compound, source, refractive index
"Al6(BO3)5F3 (P63/m, at 589 nm, jeremejevite, along c)", measured, 1.637
"Fe2(TeO3)3(H2O)2 (at 589 nm, emmonsite, least principal value)", measured, 1.962
"Al(OH)3 (at 589 nm, least principal value)", measured, 1.566
"KH2PO4 (at 365.3 nm, tetragonal, in the basal plane, 298 K)", measured, 1.5292
"LiFeO2 (at 671 nm, cubic)", measured, 2.4
"CdS (P63mc, at 1400 nm, wurtzite, 300 K)", measured, 2.3
"BeAl2O4 (Pnma, at 700 nm, chrysoberyl, Cr-doped (alexandrite), middle principal value)", measured, 1.7381
"NaCl (Fm-3m, at 1000 nm, rock salt)", measured, 1.532
"Mg3Si4O10(OH)2 (at 589 nm, talc, middle principal value)", measured, 1.59
"Be2SiO4 (R-3, at 480 nm, phenakite, relative to air, along c)", measured, 1.6767
"TlBr (at 589 nm, cubic)", measured, 2.418
"Ca2Mn2(OH)4B4O7(OH)2 (Pbam, at 589 nm, roweite, middle principal value)", measured, 1.66
"CaF2 (Fm-3m, at 9429 nm, fluorite, relative to air, 291 K)", measured, 1.3161
"Fe2Si2O7(H2O)4 (at 589 nm, canbyite, single tabulated value)", measured, 1.58
"Pb(UO2)(SiO4)(H2O) (at 589 nm, kasolite, middle principal value)", measured, 1.91
"NiSO4(H2O)6 (at 589 nm, retgersite (tetragonal, α), along c)", measured, 1.4873